Cs₂AgF₄ is known to have a bandgap of 2.2 eV. Ag₃Sn is a metal, with no bandgap. PrAg₂In is a metal (E_g = 0 eV). Silver thioarsenite (Ag₃AsS₃) is known to have a bandgap of about 2.0 eV. E_g(silver aluminium sulfide) = 3.13 eV. With a bandgap of approximately 0.73 eV, AgTe is a semiconductor.